Measured properties

[experimental] KCl (373 K): thermal conductivity = 4.92 W/(m K)
[experimental] BAs (F-43m, zincblende, isotopically pure 11B, highest of many spots, 298 K): thermal conductivity = 1180 W/(m K)
[experimental] SiC (ceramic, hot-pressed, 1 wt% BeO additive, 2% porosity, 298 K): thermal conductivity = 270 W/(m K)
[experimental] Cu0.951Zn0.049 (Fm-3m, α (fcc)): thermal conductivity = 235 W/(m K)
[experimental] Sn (commercially pure, 298 K): thermal conductivity = 60.7 W/(m K)
[experimental] SiC (ceramic, 298 K): thermal conductivity = 290 W/(m K)
[experimental] GaP (300 K): thermal conductivity = 75 W/(m K)
[experimental] Ni (99.9% pure, 1473 K): thermal conductivity = 69 W/(m K)
[experimental] Pt (498 K): thermal conductivity = 72 W/(m K)
[experimental] UO2.11 (3.6% porosity, 670 K): thermal conductivity = 2.7 W/(m K)
[experimental] LiLuF4 (along a, 152 K): thermal conductivity = 11.6 W/(m K)
[experimental] TiO2 (P42/mnm, rutile, average over crystal directions, 273 K): thermal conductivity = 10.3 W/(m K)
[experimental] MgO (ceramic, 3-7% porosity, 293 K): thermal conductivity = 34.3 W/(m K)
[experimental] RhSb3 (Im-3, polycrystal, skutterudite, hot-pressed, 90% dense, 298 K): thermal conductivity = 10.7 W/(m K)
[experimental] CaCO3 (R-3c, calcite, in the basal plane, 298 K): thermal conductivity = 4.646 W/(m K)
[experimental] Ti3AlC2 (P63/mmc, hexagonal): thermal conductivity = 27.5 W/(m K)
[experimental] Bi0.975Cu0.975SeO (Bi-Cu dual vacancies, 750 K): thermal conductivity = 0.37 W/(m K)
[experimental] NiO (ceramic, 11.5% porosity, 500 K): thermal conductivity = 10 W/(m K)
[experimental] HfB2 (ceramic, corrected to full density, approximate, reaction SPS, 673 K): thermal conductivity = 103 W/(m K)
[experimental] SiC (ceramic, density 3.1 g/cm3, 773 K): thermal conductivity = 84 W/(m K)
[experimental] SiO2 (quartz, along c, 273 to 290 K): thermal conductivity = 11 W/(m K)
[experimental] C (Fd-3m, diamond, high purity, favourable orientation, highest value): thermal conductivity = 2100 W/(m K)
[experimental] CaMgSi2O6 (C2/c, polycrystal, diopside, mineral aggregate, average over orientations, 298 K): thermal conductivity = 5.02 W/(m K)
[experimental] CaO (ceramic, 8.75% porosity, 800 K): thermal conductivity = 8 W/(m K)